Laboratory data

According to lab measurements, Nb (373 K) has a thermal conductivity of 54.8 W/(m K).